What is the gap of gadolinium oxide? It is 5.3 eV. Take the gap of gadolinium aluminium garnet (Gd3Al5O12) to be about 5.87 eV.